Experimental results

- FeF3(H2O)0.33 (hexagonal tungsten bronze): unit cell (lab-measured) a = 7.423 Å, b = 12.73 Å, c = 7.526 Å
- FeNH4HP3O10: unit cell (lab-measured) a = 12.077 Å, b = 8.448 Å, c = 9.357 Å
- GdRh5 (P6/mmm, CaCu5 type): unit cell (lab-measured) a = 5.168 Å, c = 4.306 Å
- In0.8Li1.2Mo6Se6 (M2Mo6X6 type, hexagonal): unit cell (lab-measured) a = 8.619 Å, c = 4.493 Å